| Crystal | Energy gap (eV) |
|---|---|
| ZnSnSb2 | 0.4 |
| Y2InSbO7 | 2.62 |